Measured properties

Cd3As2 (298.15 K) | experimental | heat capacity 125 J/(mol K)
Al (99.5% purity, 293 K) | experimental | heat capacity 25 J/(mol K)
Al (99.5% pure, 273 to 373 K) | experimental | heat capacity 25 J/(mol K)
V2O3 (298 K) | experimental | heat capacity 103 J/(mol K)
Be2SiO4 (298 K) | experimental | heat capacity 94 J/(mol K)
Mn (γ, tetragonal, stabilized at room temperature, 298 K) | experimental | heat capacity 28 J/(mol K)
Re (298 K) | experimental | heat capacity 25 J/(mol K)
Sr (298 K) | experimental | heat capacity 25 J/(mol K)
Se (α, standard reference state, 298.15 K) | experimental | heat capacity 25 J/(mol K)
KMg3(AlSi3O10)(OH)2 (phlogopite, natural mineral) | experimental | heat capacity 359 J/(mol K)
CuSO4(H2O)3 (291 K) | experimental | heat capacity 206 J/(mol K)
Sb (273 to 373 K) | experimental | heat capacity 25 J/(mol K)
Zn (hcp, 293 K) | experimental | heat capacity 25 J/(mol K)
CsI (Pm-3m, B2, 298 K) | experimental | heat capacity 52 J/(mol K)
Te (300 K) | experimental | heat capacity 25 J/(mol K)
K2U4O13 (extrapolated from fit to higher-temperature enthalpy increments, 298.15 K) | experimental | heat capacity 425 J/(mol K)
BAs (F-43m, zincblende, 300 K) | experimental | heat capacity 34 J/(mol K)
Al (mean over 0-100 C, 273 to 373 K) | experimental | heat capacity 25 J/(mol K)
NH4Al(SO4)2(H2O)12 (298 K) | experimental | heat capacity 683 J/(mol K)
Ni (listed as c_v, 293 K) | experimental | heat capacity 26 J/(mol K)
Fe2SiO4 (fayalite, presumably 298 K) | experimental | heat capacity 133 J/(mol K)
NiBr2 (298.15 K) | experimental | heat capacity 75 J/(mol K)
Ge (Fd-3m, diamond structure, 300 K) | experimental | heat capacity 23 J/(mol K)
PbF2 (298.15 K) | experimental | heat capacity 72 J/(mol K)
PbS (galena, 282 K) | experimental | heat capacity 50 J/(mol K)
S | experimental | heat capacity 24 J/(mol K)
CdS (P63mc, wurtzite, 300 K) | experimental | heat capacity 47 J/(mol K)
CaMoO4 (298 K) | experimental | heat capacity 117 J/(mol K)
Fe (bcc, 293 K) | experimental | heat capacity 26 J/(mol K)
Mg (293 K) | experimental | heat capacity 25 J/(mol K)
Lu (298.15 K) | experimental | heat capacity 27 J/(mol K)
Fe2O3 (298 K) | experimental | heat capacity 104 J/(mol K)